Experimental results

In the laboratory, NH4Al(SO4)2(H2O)12 (298 K) shows an elastic constant C11 of 25.2 GPa.
In the laboratory, Al2O3 (rhombohedral) shows an elastic constant C11 of 497.1 GPa.